Experimental results

According to lab measurements, Al (99.99% pure, 298 K) has a thermal conductivity of 235 W/(m K).
In the laboratory, Sm2Zr2O7 (ceramic, pyrochlore, approximate value, 973 K) shows a thermal conductivity of 1.5 W/(m K).